Experimental results

In the laboratory, Sb2S3 (at 1200 nm, stibnite, cleavage surface) shows a reflectance of 37 %.
According to lab measurements, NiSb (P63/mmc, at 370 nm, breithauptite, natural mineral, polished section, unpolarised, mean over grains) has a reflectance of 48.4 %.
In the laboratory, NiSb (P63/mmc, at 640 nm, breithauptite, R1 of anisotropic section) shows a reflectance of 53.6 %.
In the laboratory, AgAsS2 (C2/c, at 700 nm, smithite, R2, higher polarised reflectance) shows a reflectance of 31.4 %.